Values from experiment

Experiments find that NaI (300 K) has a zone-centre TO phonon of 115.7 cm⁻¹.
Experiments find that NaF (Fm-3m, NaCl structure, 298 K) has a zone-centre TO phonon of 247 cm⁻¹.
Experiments find that CsBr (300 K) has a zone-centre TO phonon of 73.26 cm⁻¹.
Experiment gives SiC (F-43m, film, 3C, epilayer on Si under residual biaxial tensile stress, not strain-free) a zone-centre TO phonon of 791.9 cm⁻¹.